{"formula": "GdP (cubic)", "source": "measured", "Néel temperature [K]": 15}
{"formula": "Er2ZrS5 (powder)", "source": "measured", "Néel temperature [K]": 2.52}
{"formula": "La2CuO4 (Cmce, orthorhombic, approximate; strongly dependent on oxygen content)", "source": "measured", "Néel temperature [K]": 200}
{"formula": "K2FeCl5(H2O) (deuterated (D2O in place of H2O))", "source": "measured", "Néel temperature [K]": 14.1}
{"formula": "YFeO3", "source": "measured", "Néel temperature [K]": 640}
{"formula": "CoO", "source": "measured", "Néel temperature [K]": 292.2}
{"formula": "KO2", "source": "measured", "Néel temperature [K]": 7}
{"formula": "PrSn3 (Pm-3m, AuCu3 type, approximate value)", "source": "measured", "Néel temperature [K]": 8.5}
{"formula": "MnSb2O6 (P321)", "source": "measured", "Néel temperature [K]": 12.5}
{"formula": "Mn0.99Co0.01O", "source": "measured", "Néel temperature [K]": 118}
{"formula": "CeRhSi3 (I4mm, BaNiSn3 type)", "source": "measured", "Néel temperature [K]": 1.6}
{"formula": "Fe2O3 (R-3c, α, paramagnetic to canted antiferromagnetic, approximate)", "source": "measured", "Néel temperature [K]": 950}